Experimental results

formula, source, unit cell
"Fe1.5SiO4 (laihunite, subcell of distorted olivine-type superstructure, natural sample)", experimental, "a = 4.8 Å, b = 10.19 Å, c = 5.8 Å"
"CrF3 (orthorhombic, prepared from solution, 298 K)", experimental, "a = 7.28 Å, b = 12.48 Å, c = 7.36 Å"
MnHP2O7, experimental, "a = 7.95 Å, b = 12.64 Å, c = 4.92 Å"
"CeAsO4 (gasparite, monazite type, natural mineral)", experimental, "a = 6.94 Å, b = 7.14 Å, c = 6.74 Å"
"SrBi2Ta1.6W0.4O9 (ceramic, sintered at 1100 C)", experimental, "a = 5.5 Å, b = 5.48 Å, c = 25.06 Å"
SmMnO3 (orthorhombic), experimental, a = 5.36 Å
C (α graphite (hexagonal)), experimental, "a = 2.46 Å, c = 6.7 Å"
"LaS2 (low-temperature monoclinic, monoclinic angle is gamma, unique axis c)", experimental, "a = 8.27 Å, b = 8.21 Å, c = 4.21 Å"
"Fe25(PO4)17O6(OH)12(H2O)75 (P63/m, cacoxenite)", experimental, "a = 27.56 Å, c = 10.55 Å"
"Al71Ni24Fe5 (decagonal quasicrystal, rounded period along tenfold axis, along c)", experimental, c = 4 Å
"Na2Ca3Si6O16 (devitrite, triclinic)", experimental, "a = 7.23 Å, b = 10.17 Å, c = 10.67 Å"
"Fe2Lu (Fd-3m, MgCu2 type)", experimental, a = 7.22 Å
NH4CdCl3 (orthorhombic), experimental, "a = 8.96 Å, b = 14.87 Å, c = 3.97 Å"
"CuMn2O4 (Fd-3m, powder, spinel)", experimental, a = 8.31 Å
"Fe0.6Mn0.1Al0.3 (polycrystal, bcc, mechanically alloyed and sintered at 1100 C, 298 K)", experimental, a = 2.9 Å
"NbFe2 (P63/mmc, C14)", experimental, "a = 4.83 Å, c = 7.88 Å"